## Nd1.85Ce0.15CuO4 (film, in the basal plane, 100 K)
Experimental results
resistivity: 35 μΩ cm

## Nb (RRR 213, 150 K)
Experimental results
resistivity: 6.82 μΩ cm

## Hf (P63/mmc, hcp, 295 K)
Experimental results
resistivity: 30.3 μΩ cm

## Al (conductivity, 298 K)
Experimental results
resistivity: 2.65 μΩ cm

## W (along [100], 273.15 K)
Experimental results
resistivity: 4.98 μΩ cm

## Li0.9995Mg0.0005 (295 K)
Experimental results
resistivity: 9.58 μΩ cm

## Cu0.756Au0.244 (alloy, composition converted from wt%, 400 K)
Experimental results
resistivity: 11.94 μΩ cm

## Co (300 K)
Experimental results
resistivity: 6.25 μΩ cm

## Au (1077 K)
Experimental results
resistivity: 9.9 μΩ cm

## V5Si3 (293 K)
Experimental results
resistivity: 114.5 μΩ cm

## Ti (film)
Experimental results
resistivity: 41 μΩ cm

## Pt (bulk value)
Experimental results
resistivity: 10.6 μΩ cm

## C (graphite, conductivity, natural crystal, along a, 298 K)
Experimental results
resistivity: 38.5 μΩ cm

## ZrB2 (ceramic, sintered body, 293 K)
Experimental results
resistivity: 25 μΩ cm

## CuRh2S4 (Fd-3m, spinel, 300 K)
Experimental results
resistivity: 5000 μΩ cm

## Cu0.973Sn0.027 (293 K)
Experimental results
resistivity: 10 μΩ cm

## Ag (1023 K)
Experimental results
resistivity: 6.65 μΩ cm

## Pr (ideal pure strain-free limit, residual resistivity subtracted, 273 K)
Experimental results
resistivity: 66 μΩ cm

## Fe (ingot iron, commercial purity, 273 K)
Experimental results
resistivity: 9.5 μΩ cm

## LaN
Experimental results
resistivity: 31.6 μΩ cm

## Ta (2273 K)
Experimental results
resistivity: 87 μΩ cm

## Cr (residual resistivity subtracted, 80 K)
Experimental results
resistivity: 0.81 μΩ cm

## Al (high purity, 298 K)
Experimental results
resistivity: 2.71 μΩ cm

## FeCoNiAl0.2Si0.2 (as-cast, arc-melted)
Experimental results
resistivity: 69.5 μΩ cm

## Ti0.948Sn0.052 (polycrystal, quenched from 1300 C, 77.3 K)
Experimental results
resistivity: 91.3 μΩ cm

## Pd0.4Ag0.6
Experimental results
resistivity: 20 μΩ cm

## Zr (commercial purity, 298 K)
Experimental results
resistivity: 41 μΩ cm

## Ag0.899Pd0.101 (90 wt% Ag, 293 K)
Experimental results
resistivity: 5.94 μΩ cm

## Hf (P63/mmc, hcp)
Experimental results
resistivity: 35.5 μΩ cm

## Cu0.925Au0.075 (400 K)
Experimental results
resistivity: 5.99 μΩ cm

## Au (273 K)
Experimental results
resistivity: 2.01 μΩ cm

## Ti (α, 293 K)
Experimental results
resistivity: 42.7 μΩ cm